Experimental results

Q: What Néel temperature has been measured for Sr2FeIrO6 (double perovskite)?
A: 60 K.

Task: give the experimental result for CeRh2Sn2.
Answer: Néel temperature 0.47 K

Task: give the experimental result for Na2CoSiO4 (approximate).
Answer: Néel temperature 4 K

Task: give the experimental result for MgV2O4 (cubic spinel).
Answer: Néel temperature 45 K

Q: What Néel temperature has been measured for Gd2BaZnO5 (Pnma, powder)?
A: 2.3 K.

Task: give the experimental result for U2Ru3Ga9 (Cmcm, Y2Co3Ga9 type).
Answer: Néel temperature 16 K

Task: give the experimental result for Ca2LaRuO6 (double perovskite).
Answer: Néel temperature 11.5 K

Task: give the experimental result for Mn3.4Ge (P63/mmc, hexagonal Ni3Sn (D0_19) type, quenched from above about 900 K).
Answer: Néel temperature 350 K

Task: give the experimental result for CaCoSiO4.
Answer: Néel temperature 16 K

Q: What Néel temperature has been measured for Dy (hexagonal sites)?
A: 179 K.

Q: What Néel temperature has been measured for HoBa2Cu3O6.9 (rare-earth ordering, oxygen-rich, oxygen deficiency about 0.1)?
A: 0.17 K.

Q: What Néel temperature has been measured for PrBa2Cu3O7 (ordering of Pr sublattice, for Pr)?
A: 17 K.

Task: give the experimental result for GdMo6Se8 (Chevrel).
Answer: Néel temperature 0.75 K

Task: give the experimental result for TmCrO3 (upper transition).
Answer: Néel temperature 123.7 K

Task: give the experimental result for DySb (Fm-3m, NaCl type, approximate, first-order transition, zero field).
Answer: Néel temperature 9.5 K

Q: What Néel temperature has been measured for Ce2RhSi3 (AlB2-derived hexagonal)?
A: 7 K.

Q: What Néel temperature has been measured for La2CuO4 (Cmce, orthorhombic, approximate, strongly sensitive to oxygen stoichiometry)?
A: 250 K.

Q: What Néel temperature has been measured for HoFe2Si2?
A: 2.3 K.

Q: What Néel temperature has been measured for PrBa2Cu3O6.3 (powder, Pr sublattice ordering)?
A: 14 K.

Q: What Néel temperature has been measured for VFe2Se4 (C2/m)?
A: 155 K.

Q: What Néel temperature has been measured for Rb2MnCl4?
A: 57 K.

Task: give the experimental result for Eu3O4 (metamagnetic).
Answer: Néel temperature 5 K

Q: What Néel temperature has been measured for CoVO3 (triclinic distorted ilmenite)?
A: 142 K.

Q: What Néel temperature has been measured for Ni3B7O13Cl (boracite, approximate, tentative assignment of antiferromagnetic phase)?
A: 25 K.